AgCrO2 is a semiconductor with a band gap of 1.68 eV. What is the band gap of CuCr2S4? It has none, as it is a metal. Cr3Rh is a metal ($E_g$ = 0 eV). HgCr2Se4 is known to have a band gap of about 0.84 eV.